Laboratory data

ZnO (6mm, constant stress, along c, 298 K) by measurement -> static permittivity 11
C (diamond, undoped) by measurement -> static permittivity 5.5